- TbVO3 (distorted perovskite, V sublattice, onset of weak ferromagnetism): Néel temperature (experimental) 112 K
- YBa2Cu3O6.24 (powder, orthorhombic): Néel temperature (experimental) 20 K